Experimental results

- SiV2.7Zr0.3 (Pm-3n, A15): superconducting temperature (experimental) 13.2 K
- Zr0.77Rh0.23 (amorphous, melt-quenched): superconducting temperature (experimental) 4.1 K
- RbFe2As2: superconducting temperature (experimental) 2.8 K
- Zn: superconducting temperature (experimental) 0.825 K